composition	effective paramagnetic moment (experimental) [μB]
Dy2O2Bi (I4/mmm, powder, ThCr2Si2 type, for Dy)	11
UGa2 (P6/mmm, AlB2 type, for U)	3.6
Sr2DyNbO6 (P21/c, ceramic, monoclinic double perovskite, fit over about 50-300 K, for Dy)	10
GdAl2 (Fd-3m, C15, for Gd)	7.9
Pd0.99Fe0.01 (giant moment per Fe atom, includes induced Pd moments, for Fe)	12
Cs2CrBr4(H2O)2 (approximate, common value for the salt series, for Cr, 90 to 295 K)	4.8
Cs3CoCl5 (for Co, 90 K)	4.5
K2Cu(SO4)2(H2O)6 (average over directions, for Cu, 1 to 335 K)	1.9
ErCo2Ge2 (I4/mmm, for Er)	7.6
Mn2SiO4 (Pnma, orthorhombic, for Mn)	5.9
MnCO3 (R-3c, calcite, for Mn)	6.3
CrCl2 (Curie-Weiss fit above about 40 K, for Cr)	5.1
Gd5Si4 (for Gd)	8.2
Dy0.4Ho0.6Al2 (average over both rare earths)	11
FeF2 (tetragonal, for Fe)	5.6
PrCuSi (P6/mmm, AlB2 type, for Pr)	3.4
Cs2NaPuCl6 (Curie-Weiss fit below 21 K, for Pu)	0.97
CsCr0.94Al0.06F4 (P-62m, polycrystal, Curie-Weiss fit above 250 K, for Cr)	3.5
UAlRu (P-62m, modified Curie-Weiss fit above 100 K, for U)	2
CeIrGe3 (I4mm, BaNiSn3 type, for Ce)	2.4
ErNiSi2 (Cmcm, CeNiSi2 type, for Er)	9.6
TbB4 (powder, for Tb)	9.3
Ho2(SO4)3(H2O)8 (for Ho)	10
UAlNi4 (F-43m, UNi5 type, for U)	2.9